For CeO₂, the bandgap is about 3.2 eV. The valence and conduction bands of Ce₂Te₃ are separated by 1.2 eV.